Experiment gives Ag (adiabatic, 298 K) a bulk modulus of 102 GPa.
Experiment gives Ce (polycrystal, 300 K) a bulk modulus of 21.1 GPa.
Experiment gives BeSe (F-43m, zincblende) a bulk modulus of 92.2 GPa.
Experiments find that Mg1.7Fe0.22SiH0.16O4 (Fd-3m, hydrous ringwoodite, adiabatic, aggregate average) has a bulk modulus of 176 GPa.
Experiments find that Nb (isothermal, K' fixed at ultrasonic value) has a bulk modulus of 171 GPa.
Experiment gives Nb (from measured single-crystal elastic constants, 80 K) a bulk modulus of 173.8 GPa.
Experiment gives Zn (300 K) a bulk modulus of 59.8 GPa.
Experiment gives Fe2O3 a bulk modulus of 227 GPa.
Experiment gives MgSiO3 (enstatite, adiabatic, 298 K) a bulk modulus of 108 GPa.
Experiments find that Be has a bulk modulus of 110 GPa.
Experiments find that Pd (cast) has a bulk modulus of 176 GPa.
Experiments find that Al (Fm-3m, fcc) has a bulk modulus of 77 GPa.
Experiment gives CsI a bulk modulus of 11 GPa.
Experiment gives SrSe (isothermal, 298 K) a bulk modulus of 46.7 GPa.
Experiment gives MnTiO3 (R3c, LiNbO3 structure (MnTiO3 II), isothermal) a bulk modulus of 158 GPa.
Experiment gives Al2O3 (ceramic, adiabatic, Birch-Murnaghan fit, initial density 3.829 g/cm3) a bulk modulus of 250 GPa.
Experiments find that MgSiO3 (orthorhombic perovskite) has a bulk modulus of 273 GPa.
Experiment gives Sb a bulk modulus of 40.4 GPa.
Experiments find that ZrSiO4 (zircon (metamict), metamict, radiation-damaged; isothermal, Hill average, 298 K) has a bulk modulus of 165 GPa.
Experiments find that LiF (298 K) has a bulk modulus of 68.8 GPa.
Experiments find that IrSb3 (Birch fit below 10 GPa, B0' fixed at 6, 298 K) has a bulk modulus of 105 GPa.
Experiment gives H2O (ice VII/VIII, Birch-Murnaghan, extrapolated to zero pressure, 300 K) a bulk modulus of 20.4 GPa.
Experiment gives NaCl (zero-temperature value, 0 K) a bulk modulus of 26.6 GPa.
Experiments find that Au (gold, adiabatic, 298 K) has a bulk modulus of 171.7 GPa.